Experimental results

compound	static permittivity (measured)
CaTi0.4Mg0.2Nb0.4O3 (ceramic, at 6.7 GHz)	54
Si3N4 (amorphous, film, chemical vapour deposited)	5.5
Zn1.1Ti0.075Zr0.025Fe1.8O4 (α)	42
Ge (Fd-3m, diamond)	15.4
BaFeF4 (at 100 MHz, along b, 298 K)	17
Si (Fd-3m, diamond)	12
ZnSiP2 (I-42d, in the basal plane, 300 K)	11.7
CaCO3 (R-3c, calcite, at high radio frequency, along c)	8.02
SiC (hexagonal (α))	10
ZrO2 (film, crystalline anodic oxide on Zr)	27
BeO (ceramic, 99.5% pure)	6.5
SiO2 (amorphous, fused quartz, microwave)	3.8
NaBr (at 1.6 kHz, 298 K)	6.44
SiO2 (amorphous, fused silica, at 100 MHz, 293 K)	3.75
Sr(Ho0.5Ta0.5)O3 (ceramic, perovskite, microwave frequency)	28
BaSO4 (barite, principal axis 2)	12.6
BN (hexagonal, microwave, real part, 1773 K)	4.87
AlN (ceramic, at 10 MHz)	8.8
SiO2 (amorphous, at 3 GHz)	3.8
NH4H2AsO4 (unclamped (constant stress), along c)	14
Zr0.8Sn0.2TiO4 (Pbcn, ceramic, α-PbO2 type, at 7 GHz)	38
Pb0.45Ca0.55(Fe0.5Nb0.5)0.9Sn0.1O3 (ceramic, microwave frequency)	86.7
Sr(Al0.5Ta0.5)O3 (cubic, ordered)	11.78
Al2O3 (sapphire)	9.8
Na2CO3 (anhydrous, at 60 MHz, 293 K)	8.4
Ta2O5 (film, deposited at room temperature, 165 nm thick)	23
Ta2O5 (film, at microwave frequencies)	27
Ge (Fd-3m, diamond structure)	15.8
TiO2 (tetragonal, at 1 MHz)	117
AlN (ceramic, solid-phase sintered)	8.5
La2O3 (average value for high-k gate dielectric)	27
CdSe (for shear acoustic mode, 300 K)	9.53